Measured properties

| composition | unit cell, measured |
|---|---|
| Pt3Mo (P4/mmm) | a = 3.897 Å, c = 3.936 Å |
| EuBa2Cu3O7 (orthorhombic 1-2-3) | a = 3.845 Å, b = 3.901 Å, c = 11.704 Å |
| GdAl2 (Fd-3m, MgCu2 type) | a = 7.902 Å |
| Rb3B2P3O11(OH)2 (monoclinic) | a = 7.816 Å, b = 6.673 Å, c = 24.248 Å |
| LaCrO3 (orthorhombic perovskite, orthorhombic cell) | a = 5.487 Å, b = 7.75 Å, c = 5.511 Å |
| BaGa2Si2O8 (feldspar) | a = 8.727 Å, b = 13.24 Å, c = 14.608 Å |
| LaOF (Fm-3m, fluorite type) | a = 5.756 Å |
| K2TcN(S2CO)2(H2O)2 (P21/n setting) | a = 8.353 Å, b = 15.63 Å, c = 9.23 Å |
| HgS (α, trigonal) | a = 4.15 Å, c = 9.5 Å |
| W (cubic, Z = 2) | a = 3.165 Å |
| Mg(IO3)2(H2O)4 | a = 8.506 Å, b = 6.636 Å, c = 8.331 Å |
| La0.92Sr0.08Ga0.92Ti0.08O3 (R-3c, powder, rhombohedral perovskite, R-3c, 1203 K) | a = 5.566 Å, c = 13.56 Å |
| Na4(BeAlSi4O12)Cl (I-4, tugtupite) | a = 8.64 Å, c = 8.873 Å |
| Pb10(PO4)4(SiO4)2 (P63/m, apatite) | a = 9.794 Å |
| Cs2U3F14 (monoclinic) | b = 8.46 Å, c = 20.88 Å |
| Al2SiO5 (orthorhombic, 298 K) | a = 7.485 Å, b = 7.674 Å, c = 5.77 Å |
| Gd2O3 (film, tetragonal, deformed fluorite-related, 18 A film fully strained on GaAs(100)) | a = 5.65 Å, c = 5.37 Å |
| Gd2O3 (monoclinic B-type) | a = 14.082 Å, b = 3.604 Å, c = 8.778 Å |
| Fe2O3 (γ) | a = 8.337 Å |
| LaCa2Mn2O7 (Ruddlesden-Popper type) | a = 5.465 Å, b = 5.413 Å, c = 19.272 Å |
| LaNiMg2 (MgCuAl2 type) | b = 10.275 Å |
| LaCoO3 (R-3c, trigonal perovskite) | a = 5.444 Å, c = 13.096 Å |
| C36SbCl5 (stage 3 graphite intercalation compound, c-axis identity period (layer repeat)) | c = 16.07 Å |
| RbZn(HSeO3)2Br (monoclinic) | a = 6.528 Å, b = 6.218 Å, c = 10.743 Å |